{"formula": "RbI", "source": "experimental", "electronic permittivity": 2.63}
{"formula": "Hg0.8Cd0.2Te (F-43m, zincblende, 300 K)", "source": "experimental", "electronic permittivity": 13}
{"formula": "LiF (Fm-3m, rock salt)", "source": "experimental", "electronic permittivity": 1.92}
{"formula": "KBr", "source": "experimental", "electronic permittivity": 2.42}
{"formula": "GaP (F-43m, zincblende)", "source": "experimental", "electronic permittivity": 8.9}
{"formula": "Na0.99Ca0.01Al1.01Si2.99O8 (plagioclase, above 10^12 Hz)", "source": "experimental", "electronic permittivity": 2.33}
{"formula": "LiF (Fm-3m, NaCl type)", "source": "experimental", "electronic permittivity": 1.9}
{"formula": "AlAs (F-43m, sphalerite, extrapolated to high frequency)", "source": "experimental", "electronic permittivity": 8.16}
{"formula": "InN (F-43m, film, 2.1e+19 carriers per cm³, zincblende, n-type, degenerate, 298 K)", "source": "experimental", "electronic permittivity": 6.97}
{"formula": "InSb", "source": "experimental", "electronic permittivity": 15.9}
{"formula": "NaBr (Fm-3m, rock salt)", "source": "experimental", "electronic permittivity": 2.64}
{"formula": "GaN (P63mc, wurtzite, along a)", "source": "experimental", "electronic permittivity": 5.35}
{"formula": "KCl (square of refractive index)", "source": "experimental", "electronic permittivity": 2.22}
{"formula": "Cu2Se (α, cubic)", "source": "experimental", "electronic permittivity": 11.6}
{"formula": "LiNbO3 (along a, 298 K)", "source": "experimental", "electronic permittivity": 5}
{"formula": "RbBr (square of refractive index, labelled sodium D line)", "source": "experimental", "electronic permittivity": 2.33}
{"formula": "SnO2 (P42/mnm, rutile)", "source": "experimental", "electronic permittivity": 4}
{"formula": "C (Fd-3m, diamond, square of refractive index)", "source": "experimental", "electronic permittivity": 5.67}
{"formula": "SnTe (Fm-3m, rock salt)", "source": "experimental", "electronic permittivity": 45}
{"formula": "KI (Fm-3m, rock salt)", "source": "experimental", "electronic permittivity": 2.68}
{"formula": "Ge (square of refractive index)", "source": "experimental", "electronic permittivity": 16.73}
{"formula": "GaN", "source": "experimental", "electronic permittivity": 5.3}
{"formula": "CuGaSe2 (I-42d, chalcopyrite, from refractive index squared)", "source": "experimental", "electronic permittivity": 7.3}
{"formula": "SrTiO3", "source": "experimental", "electronic permittivity": 6.1}
{"formula": "SiO2 (amorphous, vitreous)", "source": "experimental", "electronic permittivity": 1.98}
{"formula": "HgSe", "source": "experimental", "electronic permittivity": 12}
{"formula": "RbI (Fm-3m, NaCl structure, 290 K)", "source": "experimental", "electronic permittivity": 2.58}
{"formula": "GaAs (from oscillator fit to reflectivity)", "source": "experimental", "electronic permittivity": 11}
{"formula": "AlSb (F-43m, zinc-blende)", "source": "experimental", "electronic permittivity": 10.2}
{"formula": "KCl (298 K)", "source": "experimental", "electronic permittivity": 2.2}
{"formula": "Pb0.76Sn0.24Te (9.8e+17 carriers per cm³, p-type, 300 K)", "source": "experimental", "electronic permittivity": 45}
{"formula": "Cd0.2Zn0.8S", "source": "experimental", "electronic permittivity": 5.1}